Experimental results

Experiments find that KI (intrinsic, for K) has an activation energy of ionic conduction of 1.5 eV. Experiment gives Th0.99Ca0.01O1.99 (ceramic, fluorite, total conductivity in air, below 1100 C, for O) an activation energy of ionic conduction of 1.3 eV. Experiment gives Na2S2O3 (I (bcc), from conductivity times T, for Na) an activation energy of ionic conduction of 0.33 eV. Experiments find that La0.9Sr0.1Ga0.9Mg0.1O2.9 (for O) has an activation energy of ionic conduction of 1 eV.